When Al (fcc, coherent twin boundary) is measured, the grain-boundary energy is 0.075 J/m². When Sn (grain boundary) is measured, the grain-boundary energy is 0.16 J/m². Researchers measured Ni (polycrystal, low-angle tilt boundary, average misorientation 1.9 degrees, 1333 K) and found that its grain-boundary energy is 0.383 J/m². When Au (high-angle boundary) is measured, the grain-boundary energy is 0.36 J/m². When Cu (general high-angle grain boundary, mean, 1223 K) is measured, the grain-boundary energy is 0.623 J/m². Researchers measured Ag (fcc, twin boundary on (111)) and found that its grain-boundary energy is 0.008 J/m². When Cu (twin boundary) is measured, the grain-boundary energy is 0.025 J/m². Researchers measured Cu (grain boundary, generally at elevated temperature) and found that its grain-boundary energy is 0.625 J/m². When Ni (coherent {111} twin boundary, in vacuum, 1273 K) is measured, the grain-boundary energy is 0.026 J/m². When W (polycrystal, average high-angle boundaries, 2273 K) is measured, the grain-boundary energy is 1.08 J/m². Researchers measured Au (fcc, high-angle) and found that its grain-boundary energy is 0.378 J/m². Researchers measured Cu (general grain boundary) and found that its grain-boundary energy is 0.62 J/m².